Experiment gives TiC0.96 (298 K) a resistivity of 61 μΩ cm.
Experiment gives Cu (annealed, high-conductivity grade, 293 K) a resistivity of 1.724 μΩ cm.
Experiment gives W2C (α, 2273 K) a resistivity of 125 μΩ cm.
Experiments find that NiSi2 (film, sintered at 900 °C) has a resistivity of 50 μΩ cm.
Experiments find that Sn0.9983Bi0.0017 (polycrystal, 290 K) has a resistivity of 11.54 μΩ cm.
Experiment gives Au (tempered, 298 K) a resistivity of 2.2 μΩ cm.
Experiment gives Fe0.651Ni0.337Mo0.012 (2Mo-34.5Ni-63.5Fe wt%, cold rolled and hydrogen annealed) a resistivity of 90 μΩ cm.
Experiments find that Mo (293 K) has a resistivity of 5.1 μΩ cm.
Experiment gives ZrB2 a resistivity of 7.8 μΩ cm.
Experiment gives ThN (high-density zone-melted, interpolated between measurements, 1200 K) a resistivity of 69.4 μΩ cm.
Experiments find that Cu (773 K) has a resistivity of 5.3 μΩ cm.
Experiments find that Mg (electrical conductivity, high-purity, approximate, 300 K) has a resistivity of 4.44 μΩ cm.
Experiment gives Cu44Ti56 (amorphous, melt-spun amorphous alloy) a resistivity of 192 μΩ cm.
Experiments find that NiSi2 (film, depends strongly on preparation) has a resistivity of 50 μΩ cm.
Experiment gives NbN0.80 (77 K) a resistivity of 46.55 μΩ cm.
Experiment gives C (graphite, conductivity, highly oriented pyrolytic graphite, in the basal plane) a resistivity of 40 μΩ cm.
Experiment gives Ti (electrical conductivity, 293 K) a resistivity of 42 μΩ cm.
Experiment gives Cu0.7962Pd0.2038 (293 K) a resistivity of 17.01 μΩ cm.
Experiments find that Ir (cubic, purest metal, from measured resistivity-temperature coefficient product, 273 K) has a resistivity of 5 μΩ cm.
Experiments find that Sc (P63/mmc, hcp, 295 K) has a resistivity of 47.6 μΩ cm.
Experiment gives Mo (Im-3m, bcc, 293 K) a resistivity of 5.21 μΩ cm.
Experiments find that Ti0.9322Sn0.0678 (polycrystal, quenched from 1300 C, 77.3 K) has a resistivity of 117 μΩ cm.
Experiment gives Cu0.2281Pd0.7719 (293 K) a resistivity of 36.99 μΩ cm.
Experiments find that W2C (P63/mmc, L'3 type, hexagonal) has a resistivity of 80 μΩ cm.
Experiments find that Cu0.2281Pd0.7719 (350 K) has a resistivity of 38.28 μΩ cm.
Experiment gives Rb a resistivity of 12.81 μΩ cm.
Experiments find that PtMn (film, antiferromagnetic thin film, about 250 A thick, 298 K) has a resistivity of 150 μΩ cm.
Experiments find that Cr (373 K) has a resistivity of 16.1 μΩ cm.
Experiments find that Bi (ideal, residual resistivity subtracted, 80 K) has a resistivity of 30 μΩ cm.
Experiments find that Zr (hcp, 298 K) has a resistivity of 41.7 μΩ cm.
Experiment gives Co (273 K) a resistivity of 6.5 μΩ cm.
Experiments find that Co (solid at melting point, 1766 K) has a resistivity of 97 μΩ cm.